Laboratory data

compound, source, static permittivity
Zr0.8TiSn0.2O4 (at 7 GHz), measured, 37
"K2Mo3O10 (ceramic, microwave, sintered at 520 C)", measured, 5.6
"La0.63Zr0.37O2 (film, at 1 MHz, annealed film)", measured, 9.5
"Mg4NbSbO9 (ceramic, ordered corundum-type, at microwave frequencies)", measured, 10
PbTiO3 (along c), measured, 37
"C (Fd-3m, diamond, at 400 MHz)", measured, 5.5
"BaTiO3 (at 1 MHz, depends on field strength)", measured, 1143
"Si (typical value, low audio frequency, 298 K)", measured, 11.8
LiTaO3 (0.02% Fe doped), measured, 43
Zn1.6Ti0.15Zr0.45Fe0.8O4 (β), measured, 36
"Ba0.3Sr0.7Ti0.5Ga0.25Ta0.25O3 (ceramic, cubic perovskite solid solution, at 4.68 GHz)", measured, 79.6
CsI, measured, 6.31